Reported measurements

When Cu0.53Ni0.47 (300 K) is measured, the thermal conductivity is 23 W/(m K).

When Si3N4 (ceramic, hot-pressed with 1 wt% magnesia, 298 K) is measured, the thermal conductivity is 32 W/(m K).

When Ba8Au16P30 (orthorhombic superstructure of type-I clathrate, lattice part, approximate, 100 K) is measured, the thermal conductivity is 0.4 W/(m K).

When Al2O3 (sapphire, 298 K) is measured, the thermal conductivity is 41 W/(m K).

When Fe (α (bcc), 298 K) is measured, the thermal conductivity is 80.4 W/(m K).

Researchers measured Cu2ZnSnSe4 (300 K) and found that its thermal conductivity is 4.26 W/(m K).

Researchers measured ZrB2 (typical value, 373.2 K) and found that its thermal conductivity is 73 W/(m K).

Researchers measured Sb (polycrystal, cast electrolytic, 273 K) and found that its thermal conductivity is 22.5 W/(m K).